Values from experiment

By experiment, one obtains for AgGaSe2 (at 10600 nm, d36) a second-harmonic coefficient of 37.4 pm/V.
Measurements on LiNbO3 (trigonal, d22) yield a second-harmonic coefficient of 2.1 pm/V.
By experiment, one obtains for BaB2O4 (β, d22) a second-harmonic coefficient of 2.2 pm/V.
By experiment, one obtains for Tl3AsSe3 (d+, effective combination, not a single component) a second-harmonic coefficient of 40 pm/V.
Measurements on InP (at 10600 nm, d14) yield a second-harmonic coefficient of 105 pm/V.
Measurements on LiNbO3 (at 1064 nm, d33, congruent melting composition) yield a second-harmonic coefficient of -29.7 pm/V.
Measurements on LiNbO3 (R3c, at 1060 nm, d31, near-stoichiometric) yield a second-harmonic coefficient of 5 pm/V.
By experiment, one obtains for LiInS2 (at 2300 nm, d24) a second-harmonic coefficient of 5.66 pm/V.
Measurements on HgGa2S4 (at 1064 nm, tetragonal, d31) yield a second-harmonic coefficient of 11.6 pm/V.
Measurements on PbTiO3 (at 1064 nm, d31, 4mm phase) yield a second-harmonic coefficient of 37.6 pm/V.
By experiment, one obtains for KH2PO4 (at 1064 nm, d14) a second-harmonic coefficient of 0.35 pm/V.
By experiment, one obtains for NaNO2 (d333, polar 3 axis along b) a second-harmonic coefficient of 0.12 pm/V.
Measurements on RbH2PO4 (at 1064.2 nm, d36) yield a second-harmonic coefficient of 0.38 pm/V.
Measurements on LiIO3 (at 1064 nm, d33) yield a second-harmonic coefficient of -5.2 pm/V.
Measurements on LaBGeO5 (at 1064 nm, d22) yield a second-harmonic coefficient of 0.23 pm/V.
By experiment, one obtains for AgGaSe2 (d36, for mid-infrared use) a second-harmonic coefficient of 33 pm/V.